Measured properties

compound, source, unit cell
RbCd4Ga5Se12 (hexagonal setting of rhombohedral cell), experimental, "a = 14.36 Å, c = 9.77 Å"
"BaAl2Si2O8 (celsian, 298 K)", experimental, "a = 8.62 Å, b = 13.08 Å, c = 14.41 Å"
"SmRu2 (P63/mmc, MgZn2 type (C14))", experimental, "a = 5.3 Å, c = 8.94 Å"
"Pt (Fm-3m, fcc, 700 K)", experimental, a = 3.94 Å